Measured properties

Task: give the experimental result for CaCO3 (298 K).
Answer: heat capacity 82 J/(mol K)

Q: What heat capacity has been measured for CaSO4 (anhydrite, 298 K)?
A: 99.66 J/(mol K).

Q: What heat capacity has been measured for Cr2O3 (near heat-capacity peak at about 306 K, 299.6 K)?
A: 120.8 J/(mol K).

Q: What heat capacity has been measured for In2Te3 (298.15 K)?
A: 123.4 J/(mol K).

Task: give the experimental result for GaF3.
Answer: heat capacity 88.8 J/(mol K)

Task: give the experimental result for Rb (298.15 K).
Answer: heat capacity 30.42 J/(mol K)

Task: give the experimental result for U (298 K).
Answer: heat capacity 28.9 J/(mol K)

Q: What heat capacity has been measured for KIO3 (298 K)?
A: 106.5 J/(mol K).